Reported measurements

| compound | formation enthalpy [kcal/mol], measured |
|---|---|
| AgBr (291 K) | -24 |
| IrS2 (298 K) | -35 |
| ZnCO3 (precipitated solid, 291 K) | -193 |
| PBr5 | -59 |
| MnBr2(H2O)4 (298 K) | -380 |
| Al2SiO5 (Pnma, sillimanite, 291 K) | -624 |
| TiAl3 | -34 |
| LiAlO2 | -284 |
| CaWO4 (298 K) | -387 |
| ReO3 (298 K) | -146 |
| Fe2P (298 K) | -38 |
| TbO1.72 (298 K) | -228 |